Values from experiment

CsF (six-coordinate structure) by measurement -> cohesive energy 169 kcal/mol
Pr (sublimation enthalpy at 25 C, 298 K) by measurement -> cohesive energy 85.3 kcal/mol
LiCl by measurement -> cohesive energy 165.2 kcal/mol
Al (enthalpy of atomization at 298 K, 298 K) by measurement -> cohesive energy 78.7 kcal/mol
Os (298 K) by measurement -> cohesive energy 188.6 kcal/mol
Sc (enthalpy of sublimation) by measurement -> cohesive energy 89.5 kcal/mol
Li (heat of sublimation) by measurement -> cohesive energy 37 kcal/mol
Cu (standard enthalpy of atomization at 298 K, 298 K) by measurement -> cohesive energy 81.52 kcal/mol
La (0 K) by measurement -> cohesive energy 103.6 kcal/mol
Rh (enthalpy of atomisation at 298 K, 298 K) by measurement -> cohesive energy 133 kcal/mol
W (298 K) by measurement -> cohesive energy 201 kcal/mol
Ca (enthalpy of atomisation at 298 K, 298 K) by measurement -> cohesive energy 46 kcal/mol
Os (enthalpy of atomisation at 298 K, 298.15 K) by measurement -> cohesive energy 189 kcal/mol
LiI by measurement -> cohesive energy 130 kcal/mol
Bi (heat of sublimation, 298 K) by measurement -> cohesive energy 47.8 kcal/mol
Mg (sublimation enthalpy to monatomic gas at 298 K, 298 K) by measurement -> cohesive energy 35.6 kcal/mol
Ni (enthalpy of atomisation at 298 K, 298 K) by measurement -> cohesive energy 102.9 kcal/mol
Nd (300 K) by measurement -> cohesive energy 76 kcal/mol
Th (enthalpy of atomization at 298 K, 298 K) by measurement -> cohesive energy 137.5 kcal/mol
Bi (heat of formation of gaseous atoms) by measurement -> cohesive energy 50 kcal/mol
Mn (corrected to 0 K, 0 K) by measurement -> cohesive energy 63 kcal/mol
V (sublimation enthalpy at 298 K, 298 K) by measurement -> cohesive energy 122.8 kcal/mol
In (face-centred tetragonal, sublimation enthalpy to monatomic gas, 298.15 K) by measurement -> cohesive energy 58.15 kcal/mol
Os (sublimation enthalpy at 298 K, 298 K) by measurement -> cohesive energy 189 kcal/mol
Li2O (Fm-3m, antifluorite) by measurement -> cohesive energy 279.5 kcal/mol
Au (enthalpy of atomisation at 298 K, 298.15 K) by measurement -> cohesive energy 87.5 kcal/mol
Cu (enthalpy of sublimation at 298 K, 298 K) by measurement -> cohesive energy 80.7 kcal/mol
Si (latent heat of sublimation) by measurement -> cohesive energy 107.7 kcal/mol
Yb (enthalpy of formation of gaseous atoms at 298 K, 298 K) by measurement -> cohesive energy 36.4 kcal/mol
BN (0 K) by measurement -> cohesive energy 306.13 kcal/mol
B (heat of atomization, 300 K) by measurement -> cohesive energy 135 kcal/mol
U (heat of vaporization to atoms) by measurement -> cohesive energy 125 kcal/mol